Reported measurements

CuCrO2 (film, delafossite, direct, approximate) | experimental | optical gap 3.1 eV
Ga2O3 (film, rf magnetron sputtered on Si (001)) | experimental | optical gap 4.7 eV
GaN (film, ECR plasma grown on sapphire, highly resistive, inhomogeneous thickness, optical transmission fit) | experimental | optical gap 3.3 eV
TiO2 (film, indirect Tauc plot, sputtered 28 nm film, spectrophotometry) | experimental | optical gap 3.6 eV
Si (amorphous, film, E04 gap (absorption coefficient 10^4 cm-1), as-deposited, sputtered, unhydrogenated, optical absorption) | experimental | optical gap 1.5 eV
BaTiO3 (amorphous, film, direct allowed, as deposited, 80 nm thick, predominantly amorphous, transmittance Tauc plot) | experimental | optical gap 4.0 eV
KCl (intrinsic absorption edge, approximate, 298 K) | experimental | optical gap 7.5 eV
Ge8Sb2Te6Se5 (amorphous, film) | experimental | optical gap 0.9 eV